Reported measurements

composition	band gap (measured) [eV]
InF3	8.2
CeO2	3.2